Values from experiment

composition & method & density [g/cm³] \\
\hline
V2O5 & experiment & 3.4 \\
Na22K(SO4)9(CO3)2Cl (hanksite) & experiment & 2.6 \\